Measured properties

- NaAlSi2O6 (at 589 nm, jadeite, least principal value): refractive index (experimental) 1.65
- NaY(CO3)2(H2O)6 (at 589 nm, greatest principal value): refractive index (experimental) 1.571
- CaF2 (Fm-3m, at 281 nm, fluorite, 291 K): refractive index (experimental) 1.4581
- NaCr(SiO3)2 (at 589 nm, middle principal value): refractive index (experimental) 1.756
- Al2O3 (at 589 nm, α): refractive index (experimental) 1.765
- CaCO3 (calcite, visible light, along c): refractive index (experimental) 1.49
- BiB3O6 (greatest principal value): refractive index (experimental) 1.919
- SiO2 (amorphous, at 587.6 nm, vitreous silica, synthetic fused silica): refractive index (experimental) 1.4585